Measured properties

Researchers measured Sr2(MnO4)OH (hydroxyapatite type) and found that its unit cell is a = 9.97 Å, c = 7.48 Å.
When FeO (cubic) is measured, the unit cell is a = 4.29 Å.
Researchers measured Sn17Zn7P22Br8 (Pm-3n, clathrate type-I) and found that its unit cell is a = 10.745 Å.
Researchers measured B2.89Si (R-3m, B4C type) and found that its unit cell is a = 6.319 Å, c = 12.713 Å.
Researchers measured VOBr (FeOCl type, 300 K) and found that its unit cell is a = 3.778 Å, b = 8.411 Å, c = 3.405 Å.
When PbTiO3 (tetragonal perovskite type) is measured, the unit cell is a = 3.896 Å, c = 4.136 Å.
Researchers measured NbSe2 (R3m, 3R, phase reported at Nb excess x about 0.11) and found that its unit cell is a = 3.45 Å, c = 18.88 Å.
When Lu4Zr3O12 (R-3) is measured, the unit cell is a = 9.631 Å, c = 17.89 Å.
When Al10Fe2La (Al10Fe2Yb type) is measured, the unit cell is a = 9.051 Å, b = 10.249 Å, c = 9.122 Å.
When Sb2Se3 (orthorhombic, along c, 298 K) is measured, the unit cell is c = 11.63 Å.
Researchers measured NiS (P63/mmc, NiAs type) and found that its unit cell is a = 3.43 Å, c = 5.34 Å.
When Co0.9Ni0.1Cr2O4 (powder, spinel) is measured, the unit cell is a = 8.332 Å.
Researchers measured AlN and found that its unit cell is a = 3.111 Å, c = 4.978 Å.
Researchers measured ZnCr2O4 (spinel) and found that its unit cell is a = 8.327 Å.
Researchers measured InBi (P4/nmm, tetragonal) and found that its unit cell is a = 5.014 Å, c = 4.784 Å.
Researchers measured Pb3P4O13 and found that its unit cell is a = 7.826 Å, b = 7.338 Å, c = 10.206 Å.
When Li2Pt3B (P4332, filled β-Mn type) is measured, the unit cell is a = 6.755 Å.
When Cu4PbBiFeS6 (miharaite) is measured, the unit cell is b = 12.003 Å.
When NaAuSn (low-temperature, E-phase, NiSiTi type, axes in Pna2_1 setting) is measured, the unit cell is a = 7.476 Å, b = 8.088 Å, c = 4.53 Å.
When (NH4)5In3F14 (P4/mnc, chiolite type) is measured, the unit cell is a = 8.046 Å, c = 12.658 Å.
Researchers measured Sb2S2O (kermesite) and found that its unit cell is a = 8.15 Å, b = 10.71 Å, c = 5.79 Å.
Researchers measured Yb5Co4Ge10 (P4/mbm, Sc5Co4Si10 type, 298 K) and found that its unit cell is a = 12.637 Å, c = 4.138 Å.
Researchers measured TiS0.8Se1.2 (P-3m1, CdI2 type) and found that its unit cell is a = 3.477 Å, c = 5.9 Å.
When DyMnO3 (orthorhombic) is measured, the unit cell is a = 5.279 Å, b = 5.843 Å, c = 7.378 Å.